Laboratory data

Cu3BiS3 (film, reactively evaporated) | measured | optical gap 1.41 eV
Mg0.034Sn0.966O2 (P42/mnm, film, rutile, 200 nm sputtered film, annealed 500 °C in air, Tauc plot) | measured | optical gap 4.13 eV
ZnSnP2 (disordered, direct allowed, cation-disordered, optical absorption, 298 K) | measured | optical gap 1.32 eV
ZnS (F-43m, zincblende, approximate value, 298 K) | measured | optical gap 3.6 eV
TiO2 (I41/amd, powder, anatase, doped with 0.7% V, diffuse reflectance) | measured | optical gap 3.03 eV
ZrO2 (film, monoclinic, calcined at 550 °C) | measured | optical gap 5.7 eV
ZnO (film, direct, Al-doped (about 2% Al2O3), sputtered in Ar with 1.24% O2, Tauc plot) | measured | optical gap 3.13 eV
IrP2 (arsenopyrite, contains 0.24 wt% Sn and 0.006 wt% Cu, optical absorption, 295 K) | measured | optical gap 1.1 eV
Dy2O3 (Ia-3, film, C-form, fundamental absorption edge, films 60-400 nm thick, 298 K) | measured | optical gap 4.86 eV
YBa2Cu3O6.2 (charge-transfer gap, insulating sample, infrared reflection, in the basal plane, 100 K) | measured | optical gap 1.75 eV
Sr0.895La0.07TiO3 (Tauc plot assuming direct gap, UV-Vis diffuse reflectance) | measured | optical gap 3.41 eV
Sn0.85Pb0.15Se0.85Te0.15 (nominal SnSe-15%PbTe solid solution, 298 K) | measured | optical gap 0.74 eV